Laboratory data

| compound | unit cell, measured |
|---|---|
| (NH4)4PMo11MnO39 (powder, monoclinic) | a = 21.123 Å, c = 17.001 Å |
| Bi12SiO20 (I23, cubic, 296 K) | a = 10.104 Å |
| MgH2 (P42/mnm, tetragonal) | a = 4.517 Å, c = 3.02 Å |
| Ni3B (Fe3C type) | a = 5.211 Å, b = 6.619 Å, c = 4.389 Å |
| Fe3C (cementite (θ), 298 K) | a = 5.084 Å, b = 6.747 Å, c = 4.516 Å |
| NdP5O14 | a = 8.75 Å, b = 8.99 Å, c = 13 Å |
| Sn1.32S (film, herzenbergite, made at 200 C, Pbnm setting) | a = 4.324 Å, b = 11.237 Å, c = 3.98 Å |
| Ru2Zr (hexagonal) | a = 5.131 Å, c = 8.48 Å |
| LiSrAlF6 (P-31c, Cr3+-doped laser crystal) | a = 5.084 Å, c = 10.21 Å |
| CrCoNi (polycrystal, fcc) | a = 3.57 Å |
| Bi2Te3 (R-3m, tellurobismutite) | a = 4.395 Å, c = 30.44 Å |
| C8.5TlCl3.3 (stage 1 graphite intercalation compound, c-axis identity period (layer repeat)) | c = 9.77 Å |
| Ca (α, fcc, 298 K) | a = 5.56 Å |
| ThGe1.5 (distorted AlB2 type) | a = 6.989 Å, b = 8.432 Å, c = 8.136 Å |
| Zr(HPO4)2(H2O) (α-ZrP, monoclinic layered) | b = 5.307 Å |
| Cu2O (Pn-3m, film, cubic) | a = 4.25 Å |
| In2Te3 (R-3m, tetradymite type, high-pressure phase) | a = 4.27 Å, c = 29.65 Å |
| Cs2(UO2)7(SeO4)2(SeO3)2(OH)4O2(H2O)5 | a = 9.138 Å, b = 15.01 Å, c = 15.173 Å |
| Ni10P3Sn (as-cast multiphase sample) | c = 9.63 Å |
| NaCdCu2F7 (Fd-3m, pyrochlore) | a = 10.35 Å |
| Ca2(IO3)2CrO4 (dietzeite) | a = 10.16 Å, b = 7.3 Å, c = 14.03 Å |
| La(Ni0.5Ti0.5)O3 (perovskite type) | a = 3.93 Å |
| ZnSe2 (Pa-3, pyrite, synthesized under high pressure) | a = 6.29 Å |
| Y (hcp) | a = 3.64 Å, c = 5.744 Å |
| NaClO3 (powder, 460 K) | a = 6.624 Å |
| K5V3F14 (chiolite type, tetragonal, 298 K) | a = 7.71 Å, c = 11.57 Å |
| Hg0.5Pd0.5F2 (Pa-3, high-pressure PdF2 type) | a = 5.43 Å |
| CaBe(PO4)(OH) (hydroxylherderite) | a = 9.789 Å, b = 7.661 Å, c = 4.804 Å |
| Cu4Ge3Se5 (fcc, 298 K) | a = 5.53 Å |
| In (face-centred tetragonal) | a = 4.6 Å, c = 4.95 Å |
| Ni2Mn1.372Fe0.02In0.608 (powder, fct martensite, basic fct cell of layered martensite, 298 K) | a = 5.654 Å, c = 6.684 Å |
| LuCrO3 (orthorhombic) | a = 5.176 Å, b = 5.497 Å, c = 7.475 Å |